Values from experiment

compound	volume thermal expansion coefficient (experimental) [10⁻⁶/K]
BeCl2(H2O)4 (293 to 423 K)	113
N2 (Pa-3, α, 20 K)	720
NaCl (300 K)	118
(NH4)4P2O7 (mean over range, 78 to 291 K)	60
CaCl2(H2O)6 (85 to 290 K)	119
Ca3Fe2(SiO4)3 (garnet (andradite), 673 K)	25
GeO2 (P42/mnm, rutile, 298 K)	14
Na0.59K0.41AlSiO4 (nepheline, 300 K)	58